{"formula": "FeSO4 (298 K)", "source": "experimental", "formation enthalpy [kJ/mol]": -923.19}
{"formula": "GeO2 (α, tetragonal)", "source": "experimental", "formation enthalpy [kJ/mol]": -580}
{"formula": "YCl3 (CrCl3 type)", "source": "experimental", "formation enthalpy [kJ/mol]": -1001}
{"formula": "NaCa2Mg4Al3Si6O22(OH)2 (pargasite, 298 K)", "source": "experimental", "formation enthalpy [kJ/mol]": -12720}
{"formula": "BaCO3 (298 K)", "source": "experimental", "formation enthalpy [kJ/mol]": -1213}
{"formula": "Fe0.947O (wustite, in equilibrium with iron, 298 K)", "source": "experimental", "formation enthalpy [kJ/mol]": -266.9}
{"formula": "KH2AsO4 (298 K)", "source": "experimental", "formation enthalpy [kJ/mol]": -1186.2}
{"formula": "SnO2 (cassiterite, 298 K)", "source": "experimental", "formation enthalpy [kJ/mol]": -577.6}
{"formula": "GaCl3NH3 (298 K)", "source": "experimental", "formation enthalpy [kJ/mol]": -714.6}
{"formula": "TiN (fcc, 298 K)", "source": "experimental", "formation enthalpy [kJ/mol]": -336.6}
{"formula": "TlBrO3 (298 K)", "source": "experimental", "formation enthalpy [kJ/mol]": -136.4}
{"formula": "CuBiS2 (298 K)", "source": "experimental", "formation enthalpy [kJ/mol]": -138.2}
{"formula": "CdSO4 (orthorhombic, 298 K)", "source": "experimental", "formation enthalpy [kJ/mol]": -933}
{"formula": "AsI3 (298.15 K)", "source": "experimental", "formation enthalpy [kJ/mol]": -58.158}
{"formula": "AuI (298 K)", "source": "experimental", "formation enthalpy [kJ/mol]": 1.3}
{"formula": "TiH2 (γ)", "source": "experimental", "formation enthalpy [kJ/mol]": -144.4}
{"formula": "Na2S4 (298.15 K)", "source": "experimental", "formation enthalpy [kJ/mol]": -411.3}
{"formula": "Li2SO4 (P21/c, α, monoclinic, 298.15 K)", "source": "experimental", "formation enthalpy [kJ/mol]": -1436.4}
{"formula": "Ni3Sn2 (P63/mmc, NiAs type, 298 K)", "source": "experimental", "formation enthalpy [kJ/mol]": -157}
{"formula": "CaUO4 (298.15 K)", "source": "experimental", "formation enthalpy [kJ/mol]": -2002.3}
{"formula": "Sr(OH)2(H2O)8 (tetragonal)", "source": "experimental", "formation enthalpy [kJ/mol]": -3361}
{"formula": "Sn (Fd-3m, gray tin, relative to white tin, 298.15 K)", "source": "experimental", "formation enthalpy [kJ/mol]": -2.1}
{"formula": "Cu3Sn", "source": "experimental", "formation enthalpy [kJ/mol]": -30.1}
{"formula": "CdS (298 K)", "source": "experimental", "formation enthalpy [kJ/mol]": -155}
{"formula": "ThOBr2 (298 K)", "source": "experimental", "formation enthalpy [kJ/mol]": -1058}
{"formula": "CaC2 (α, 298 K)", "source": "experimental", "formation enthalpy [kJ/mol]": -62.76}
{"formula": "UO2(AsO3)2 (298 K)", "source": "experimental", "formation enthalpy [kJ/mol]": -2156.6}
{"formula": "ZnSO4(H2O)6 (298 K)", "source": "experimental", "formation enthalpy [kJ/mol]": -2777.5}
{"formula": "ZnO (zincite, 298 K)", "source": "experimental", "formation enthalpy [kJ/mol]": -348.3}
{"formula": "Al0.665Fe0.335 (ζ, 298 K)", "source": "experimental", "formation enthalpy [kJ/mol]": -26.2}
{"formula": "PH4Br", "source": "experimental", "formation enthalpy [kJ/mol]": -128}
{"formula": "UO2(NO3)2(H2O)1 (298 K)", "source": "experimental", "formation enthalpy [kJ/mol]": -1664}